Reported measurements

Pt (for Pt) | experimental | diffusion prefactor D0 0.27 cm²/s
AgCl (for Zn, 482 to 623 K) | experimental | diffusion prefactor D0 0.053 cm²/s
MgAl2O4 (for Cr) | experimental | diffusion prefactor D0 0.0245 cm²/s
Cu (for Sn, 973 to 1348 K) | experimental | diffusion prefactor D0 0.82 cm²/s
InAs (for Ge, 873 to 1173 K) | experimental | diffusion prefactor D0 3.74e-06 cm²/s
Al (chemical diffusion, 0.022 at% Be, for Be, 773 to 908 K) | experimental | diffusion prefactor D0 126 cm²/s
Pb (for Ag) | experimental | diffusion prefactor D0 0.075 cm²/s
Zr (Im-3m, polycrystal, β, for V, 1473 to 1673 K) | experimental | diffusion prefactor D0 0.32 cm²/s
Co0.995Ni0.005 (polycrystal, contains 0.1-0.2 Mg, for Co) | experimental | diffusion prefactor D0 1.66 cm²/s
Cu (for Si, 1073 K) | experimental | diffusion prefactor D0 0.037 cm²/s
Pu (δ, chemical diffusion, 4.2-11.4 at% Zr, for Zr, 624 to 748 K) | experimental | diffusion prefactor D0 5.89e-06 cm²/s
WSi2 (bulk of silicide layer, solid W-Si contact in vacuum, for Si, 1473 to 1623 K) | experimental | diffusion prefactor D0 7.9e-05 cm²/s
Mg2SiO4 (olivine, self-diffusion, for Si) | experimental | diffusion prefactor D0 1.5e-06 cm²/s
Pd (Fm-3m, fcc, for Pd, 1333 to 1773 K) | experimental | diffusion prefactor D0 0.205 cm²/s
Ca0.8Na0.2Al1.8Si2.2O8 (plagioclase, coupled NaSi-CaAl interdiffusion, approximate composition An80, for NaSi-CaAl) | experimental | diffusion prefactor D0 11 cm²/s
Si (interstitial solute, for Na) | experimental | diffusion prefactor D0 0.00165 cm²/s
Zn (dilute, for Ni, along c, 563 to 663 K) | experimental | diffusion prefactor D0 8 cm²/s
Si (for As) | experimental | diffusion prefactor D0 5.34 cm²/s
Fe (Fm-3m, γ, fcc, for Mo) | experimental | diffusion prefactor D0 0.036 cm²/s
NiO (polycrystal, for Ni) | experimental | diffusion prefactor D0 0.0005 cm²/s
Ni (for In, 1273 to 1663 K) | experimental | diffusion prefactor D0 6.78 cm²/s
Th (Fm-3m, fcc, for H) | experimental | diffusion prefactor D0 0.0029 cm²/s
CdTe (for Cd, 923 to 1173 K) | experimental | diffusion prefactor D0 330 cm²/s
Si (for As, 1123 to 1423 K) | experimental | diffusion prefactor D0 60 cm²/s